Values from experiment

formula, source, heat capacity [cal/(mol K)]
Ni3Sn (300 K), experimental, 23.84
"S (rhombic, 273 to 327 K)", experimental, 5.54
SrSO4 (293 to 369 K), experimental, 26.2
"Ni3S2 (α, 298 K)", experimental, 28.119
"Ga (orthorhombic, 293 K)", experimental, 6.23
FeSi (293 K), experimental, 11.6
Ni, experimental, 6.42
Mn0.37Si0.63 (293 K), experimental, 5.19
LiBO2 (298 K), experimental, 14.3
CaSO4(H2O)2 (298 K), experimental, 44
Be3N2, experimental, 15.38
MgCl2(H2O)1 (298 K), experimental, 27.55
Tm2O3 (298 K), experimental, 27.9
CuI (298 K), experimental, 12.5
Be, experimental, 3.5
"Al2O3 (tabulated as Cv, said usable as Cp, 300 K)", experimental, 20
(NaPO3)3 (298 K), experimental, 62
"FeS (iron-rich pyrrhotite, 298 K)", experimental, 12.08
Pb (298 K), experimental, 6.41
CaMg(CO3)2 (299 to 372 K), experimental, 40.1
"Eu2O3 (cubic, 298 K)", experimental, 29.6
Pb2SiO4 (298 K), experimental, 32.74
Si (cubic), experimental, 4.64
KH2PO4 (290 to 321 K), experimental, 28.3
GaAs (273.15 K), experimental, 10.92
"CaSO4 (Cmcm, anhydrite, 298 K)", experimental, 23.8
AgCl (300 K), experimental, 12.4
NiFe2O4 (298 K), experimental, 34.81
SrSiO3 (298 K), experimental, 21.16
"SiO2 (cristobalite (low-temperature form), 298 K)", experimental, 10.56
"C (diamond, 298 K)", experimental, 1.4617
MgO, experimental, 8.38